Measured properties

Al2O3 (ceramic, 99.5% pure sintered alumina, 273 to 1273 K) by measurement -> linear thermal expansion coefficient 8.3 10⁻⁶/K
TaS2 (300 K) by measurement -> linear thermal expansion coefficient 13.9 10⁻⁶/K
CaMg0.5AlSi1.5O6 (clinopyroxene, along b, 298 to 973 K) by measurement -> linear thermal expansion coefficient 13.4 10⁻⁶/K
Cr2Mo3O12 (orthorhombic, along b, 773 to 1073 K) by measurement -> linear thermal expansion coefficient 6.8 10⁻⁶/K
Al2O3 (average value) by measurement -> linear thermal expansion coefficient 7.6 10⁻⁶/K
SiC (P63mc, 6H, in the basal plane, 700 K) by measurement -> linear thermal expansion coefficient 4.3 10⁻⁶/K
Cd (in the basal plane) by measurement -> linear thermal expansion coefficient 21 10⁻⁶/K
Mo2C (film, hexagonal) by measurement -> linear thermal expansion coefficient 6 10⁻⁶/K
Y2Mo3O12 (powder, along a) by measurement -> linear thermal expansion coefficient -2.147 10⁻⁶/K
LiNbO3 (R3c, congruent composition, along c, 300 K) by measurement -> linear thermal expansion coefficient 4.1 10⁻⁶/K
S (298 K) by measurement -> linear thermal expansion coefficient 67.48 10⁻⁶/K
ThS (273 to 773 K) by measurement -> linear thermal expansion coefficient 9.5 10⁻⁶/K
In2O3 (cubic, 298 to 1273 K) by measurement -> linear thermal expansion coefficient 8.66 10⁻⁶/K
Ir (293 to 1273 K) by measurement -> linear thermal expansion coefficient 7.8 10⁻⁶/K
Pb (room temperature or 0-100 C mean) by measurement -> linear thermal expansion coefficient 29.4 10⁻⁶/K
C (graphite, 273 to 373 K) by measurement -> linear thermal expansion coefficient 2.5 10⁻⁶/K
Ti (P63/mmc, α, hexagonal close-packed, along c, 298 to 673 K) by measurement -> linear thermal expansion coefficient 5.7 10⁻⁶/K
C (diamond, 298 K) by measurement -> linear thermal expansion coefficient 0.89 10⁻⁶/K
Ba0.7Sr0.3TiO3 (film, tetragonal paraelectric, effective value, epitaxial film clamped on (100) MgO, above 80 C, along c) by measurement -> linear thermal expansion coefficient 11.3 10⁻⁶/K
CaHfO3 (orthorhombic, 298 to 1273 K) by measurement -> linear thermal expansion coefficient 7.28 10⁻⁶/K
Ru (P63/mmc, hexagonal close packed, 298 to 773 K) by measurement -> linear thermal expansion coefficient 7.79 10⁻⁶/K
Fe (polycrystal, 273 to 293 K) by measurement -> linear thermal expansion coefficient 11.6 10⁻⁶/K
Pu (C2/m, β, mean linear coefficient, 437 K) by measurement -> linear thermal expansion coefficient 38 10⁻⁶/K
MgF2 (ceramic, 293 to 573 K) by measurement -> linear thermal expansion coefficient 10.7 10⁻⁶/K